Measured properties

Fe0.5Ni0.5As3 (Im-3, skutterudite) by measurement -> unit cell a = 8.256 Å
Pd0.971Ti0.029 (Fm-3m, fcc) by measurement -> unit cell a = 3.888 Å
ZnO by measurement -> unit cell a = 3.249 Å
Ce0.8Gd0.2O1.9 (Fm-3m, powder, fluorite, commercial powder) by measurement -> unit cell a = 5.421 Å
AgSc (Pm-3m, CsCl type, 298 K) by measurement -> unit cell a = 3.412 Å
YCo12B6 (R-3m, SrNi12B6 type, 298 K) by measurement -> unit cell c = 7.434 Å
InLa (Pm-3m, CsCl type, 298 K) by measurement -> unit cell a = 3.985 Å
LaAs (rock salt) by measurement -> unit cell a = 6.137 Å